Reported measurements

| compound | unit cell, experimental |
|---|---|
| LaCo0.5Ti0.5O2.91 (powder, orthorhombic perovskite, reduced, oxygen-deficient, 295 K) | a = 5.561 Å, b = 5.561 Å, c = 7.856 Å |
| DyGa2 (P6/mmm, AlB2 type) | a = 4.201 Å, c = 4.066 Å |
| SnS2 (P3m1, 4H) | a = 3.647 Å, c = 11.811 Å |
| UInPd (P-62m, Fe2P type) | a = 7.421 Å |